## Na2ZnGe2S6 (monoclinic)
Measured results
monoclinic angle β: 100.63 °

## MnFe2(PO4)2(OH)2(H2O)8 (pseudolaueite)
Measured results
monoclinic angle β: 105 °

## MgDySi2O5N (diopside type pyroxene)
Measured results
monoclinic angle β: 105.67 °

## CaBe2(PO4)2 (hurlbutite)
Measured results
monoclinic angle β: 90.5 °

## Cs4GeTe6 (monoclinic)
Measured results
monoclinic angle β: 101.6 °

## Pb2As2O5 (paulmooreite)
Measured results
monoclinic angle β: 108.8 °

## NaAlP2O7 (monoclinic)
Measured results
monoclinic angle β: 111.74 °

## Al13Co4 (τ2, C-centred)
Measured results
monoclinic angle β: 107.97 °